{"formula": "MgMoO4 (monoclinic, 298 K)", "source": "lab-measured", "standard entropy [J/(mol K)]": 118.8}
{"formula": "Ca (α, 298 K)", "source": "lab-measured", "standard entropy [J/(mol K)]": 41.62}
{"formula": "Li (298 K)", "source": "lab-measured", "standard entropy [J/(mol K)]": 29.09}
{"formula": "TeCl4 (298 K)", "source": "lab-measured", "standard entropy [J/(mol K)]": 209.2}
{"formula": "SnCl2 (orthorhombic)", "source": "lab-measured", "standard entropy [J/(mol K)]": 132}
{"formula": "CaCO3 (calcite, 298 K)", "source": "lab-measured", "standard entropy [J/(mol K)]": 92.95}
{"formula": "P (white, 298.15 K)", "source": "lab-measured", "standard entropy [J/(mol K)]": 41.1}
{"formula": "Cr3C2 (S298 - S0, without zero-point entropy, 298 K)", "source": "lab-measured", "standard entropy [J/(mol K)]": 85.5}